As measured, Cs2(AuCl2)(AuBr4) (I4/mmm, powder, tetragonal distorted perovskite) is found to have a unit cell of a = 7.74 Å, c = 10.94 Å.
As measured, Cr (Im-3m, bcc, 300 K) is found to have a unit cell of a = 2.89 Å.
As measured, Na3As (AsNa3 type (hP8)) is found to have a unit cell of a = 5.1 Å, c = 9 Å.
As measured, V6O13 (monoclinic) is found to have a unit cell of a = 11.9 Å, b = 3.67 Å, c = 10.12 Å.